Measurements on Pt (673 K) yield a thermal conductivity of 77 W/(m K).